Task: give the experimental result for Ba (298.15 K).
Answer: standard entropy 62 J/(mol K)

Task: give the experimental result for MnSe2 (298 K).
Answer: standard entropy 140 J/(mol K)

Q: What standard entropy has been measured for Se (grey, 298 K)?
A: 42 J/(mol K).

Task: give the experimental result for AgCl (298 K).
Answer: standard entropy 96 J/(mol K)

Q: What standard entropy has been measured for Ca3B2O6 (298 K)?
A: 184 J/(mol K).

Task: give the experimental result for Pb (298 K).
Answer: standard entropy 65 J/(mol K)

Task: give the experimental result for SnI2 (298 K).
Answer: standard entropy 168 J/(mol K)

Q: What standard entropy has been measured for LaPO4 (P21/c, monazite, 298 K)?
A: 109 J/(mol K).

Q: What standard entropy has been measured for Mg2Ni (298 K)?
A: 95 J/(mol K).

Q: What standard entropy has been measured for Mn(OH)2 (amorphous, precipitate, 298 K)?
A: 99 J/(mol K).

Q: What standard entropy has been measured for Ba(OH)2 (Pnma, 298.15 K)?
A: 107 J/(mol K).

Task: give the experimental result for Ag2S (α, orthorhombic, 298.15 K).
Answer: standard entropy 144 J/(mol K)

Q: What standard entropy has been measured for MoO2 (298 K)?
A: 46 J/(mol K).

Q: What standard entropy has been measured for TeI4 (298.15 K)?
A: 272 J/(mol K).

Q: What standard entropy has been measured for As (grey, trigonal, 298 K)?
A: 35 J/(mol K).

Task: give the experimental result for BeO (298.15 K).
Answer: standard entropy 14 J/(mol K)